Researchers measured LiB3O5 (Pna21, at 632.8 nm, greatest principal value) and found that its refractive index is 1.6163. When ThSiO4 (P21/c, at 589 nm, huttonite (monazite group), natural mineral, greatest principal value) is measured, the refractive index is 1.922. Researchers measured Be3Al2Si6O18 (P6/mcc, at 589 nm, beryl, single value for birefringent mineral) and found that its refractive index is 1.582. Researchers measured Mg(BO2)2 (at 589 nm, greatest principal value) and found that its refractive index is 1.66.